Measured properties

composition, source, static permittivity
"(CaTiO3)0.7(NdAlO3)0.3 (ceramic, perovskite, at microwave frequency, slow cooled)", lab-measured, 45
"SiO2 (α-quartz, constant stress, along c)", lab-measured, 4.64
"Pb(Zr0.6Ti0.4)O3 (film, perovskite, 0.1-100 kHz, 0.45 um fine-grained sol-gel film on platinised Si, 298 K)", lab-measured, 160
"Bi2TiTeO8 (ceramic, at 5.7 GHz)", lab-measured, 36
PbZn0.3067Nb0.6133Ti0.08O3 (along [001]), lab-measured, 4200
"Al2O3 (sapphire, at 10 GHz, along c, 298 K)", lab-measured, 11.5
"La0.4Ba0.6Ti0.6Yb0.4O3 (ceramic, at microwave frequency)", lab-measured, 65
"MgTi2O5 (ceramic, pseudobrookite type, at 1 MHz, 293 K)", lab-measured, 16
"BaZnSi3O8 (ceramic, plagioclase, at 15.4 GHz, sintered at 1100 C)", lab-measured, 6.6
"Si3N4 (amorphous, film, CVD, at 1 MHz, approximate)", lab-measured, 7
"Ca3(VO4)2 (trigonal, at 10 MHz, in the basal plane, 293 K)", lab-measured, 16.2
"BaTe4O9 (ceramic, monoclinic, microwave)", lab-measured, 17.5